Measured properties

compound, source, elastic constant C33 [GPa]
"Al4SiO8 (mullite, 298 K)", lab-measured, 360.6
"ZnS (hexagonal, constant electric field, 298 K)", lab-measured, 139.6
C8.36CoCl2 (stage 2), lab-measured, 40.19
"Mg0.8Fe0.2SiO3 (orthorhombic pyroxene, 298 K)", lab-measured, 215.7
"Co (P63/mmc, hcp, 73 K)", lab-measured, 358
"Al2O3 (R-3c, α, 900 K)", lab-measured, 473.6
"In (tetragonal, adiabatic, 300 K)", lab-measured, 44.3
Ru (hcp), lab-measured, 624.2